Experimental results

NiF2 (P42/mnm, rutile, 298 K) was studied experimentally, and its volume thermal expansion coefficient equals 23.4 10⁻⁶/K.
Na (293 K) was studied experimentally, and its volume thermal expansion coefficient equals 216 10⁻⁶/K.
As measured, Mn3Al2(SiO4)3 (garnet (spessartite), 293 K) is found to have a volume thermal expansion coefficient of 15 10⁻⁶/K.
Al3.92Cr0.50Si1.58O9.79 (Pbam, mullite, about 10 wt% Cr2O3, 573 to 1273 K) was studied experimentally, and its volume thermal expansion coefficient equals 14.9 10⁻⁶/K.
Al2SiO4F2 (topaz, 1073 K) was studied experimentally, and its volume thermal expansion coefficient equals 25 10⁻⁶/K.
AgI (hexagonal) was studied experimentally, and its volume thermal expansion coefficient equals -2.7 10⁻⁶/K.
Al0.2Ga0.8PO4 (C2221, powder, low-cristobalite) was studied experimentally, and its volume thermal expansion coefficient equals 65.6 10⁻⁶/K.
As measured, Cs (Im-3m, A2 (bcc), 273 to 296 K) is found to have a volume thermal expansion coefficient of 291 10⁻⁶/K.
Fe0.202Mg1.798SiO4 (olivine, 673 K) was studied experimentally, and its volume thermal expansion coefficient equals 31 10⁻⁶/K.
As measured, MgAl2O4 (spinel, 293 to 673 K) is found to have a volume thermal expansion coefficient of 23.7 10⁻⁶/K.
Fe3O4 (Fd-3m, magnetite, spinel, extrapolated to zero pressure, below Curie temperature) was studied experimentally, and its volume thermal expansion coefficient equals 39 10⁻⁶/K.
As measured, U (Cmcm, α, 298 to 573 K) is found to have a volume thermal expansion coefficient of 37 10⁻⁶/K.